Researchers measured ZnO (film, O 1s, O-Zn component, C 1s at 284.6 eV, Zn-rich film grown in Ar and O2, for O) and found that its core-level binding energy is 529.7 eV.